| formula | transition pressure [GPa], measured |
|---|---|
| Ga (oC8, to oC104, 298 K) | 2 |
| Fe3O4 (Fd-3m, magnetite, to marokite (CaMn2O4) structure, approximate) | 25 |
| NaClO3 (IV, to III, 443 K) | 4 |
| TmSe0.32Te0.68 (semiconductor to intermediate-valent metal, continuous valence transition) | 1.5 |
| Hg0.972Co0.028S (F-43m, sphalerite, to cinnabar, onset, approximate; complete at about 2.2 GPa, 298 K) | 0.7 |
| NaAlSi3O8 (albite, decomposition to jadeite + quartz, 1400 K) | 2.8 |
| CaCO3 (R-3c, calcite (CaCO3-I), to triclinic CaCO3-III, on compression, 298 K) | 2 |
| CaCO3 (CaCO3-III, to CaCO3-VI, 298 K) | 16 |